Reported measurements

composition, source, melting point [°C]
"Mg2SiO4 (Pnma, forsterite, Cr4+-doped laser crystal)", experimental, 1895
"CdGd2Se4 (I-43d, Th3P4 type)", experimental, 1537
Cu2O, experimental, 1222
Na2SO4 (orthorhombic), experimental, 888